composition, source, linear thermal expansion coefficient [10⁻⁶/K]
Mo (293 to 373 K), measured, 4.8
"PbWO4 (I41/a, powder, scheelite, in the basal plane, 623 K)", measured, 8.28
"FeS2 (Pa-3, pyrite, 313 K)", measured, 9.13
"S (rhombic, 273 to 373 K)", measured, 67.48